Experimental results

formula, source, piezoelectric coefficient e33 [C/m²]
"Pb(Mg0.3333Nb0.6667)0.67Ti0.33O3 (small signal, poled)", experimental, 20
"CdS (P63mc, wurtzite)", experimental, 0.49
"SbSI (approximate, 273 K)", experimental, 13
"ZnO (P63mc, wurtzite)", experimental, 1.2